Measured properties

[measured] Si (mean of several measurements, above about 800 C, for B): activation energy of diffusion = 3.42 eV
[measured] SiC (α, N doped, for Si, along c, 2273 to 2573 K): activation energy of diffusion = 8.18 eV
[measured] InSb (for In): activation energy of diffusion = 4.3 eV
[measured] Al2O3 (for O): activation energy of diffusion = 6.5917 eV
[measured] Fe (Fm-3m, γ, for W): activation energy of diffusion = 2.7146 eV
[measured] TiO2 (for O, 1133 to 1298 K): activation energy of diffusion = 3.17 eV
[measured] InSb (interstitial diffusion, for Cu, 503 to 763 K): activation energy of diffusion = 0.37 eV
[measured] Ce0.9Gd0.1O1.95 (Fm-3m, fluorite, tracer diffusion, for O): activation energy of diffusion = 0.9 eV
[measured] Ti (Im-3m, β, above about 1200 C, for Mo): activation energy of diffusion = 2.2246 eV
[measured] SiO2 (amorphous, silica glass, for H2, 573 to 1273 K): activation energy of diffusion = 0.44969 eV
[measured] AgCl (for Ca, 533 to 713 K): activation energy of diffusion = 1.07 eV
[measured] SiO2 (amorphous, for He): activation energy of diffusion = 0.264 eV
[measured] Bi2Te3 (for Cd, in the basal plane): activation energy of diffusion = 0.48 eV
[measured] HgTe (for Mn, 523 to 623 K): activation energy of diffusion = 1.3 eV
[measured] Ge (for Ga): activation energy of diffusion = 3.15 eV
[measured] Si (interstitial mechanism, for Li): activation energy of diffusion = 0.66 eV